Values from experiment

In the laboratory, BiCr0.3Ga0.7O3 (R3c, for Cr, 150 to 400 K) shows an effective paramagnetic moment of 3.8 μB.
In the laboratory, Nd (for Nd) shows an effective paramagnetic moment of 3.7 μB.
According to lab measurements, ThMn2Si2 (I4/mmm, tetragonal, for Mn) has an effective paramagnetic moment of 2.4 μB.
In the laboratory, Pt(NH3)4CuCl4 (for Cu) shows an effective paramagnetic moment of 1.8 μB.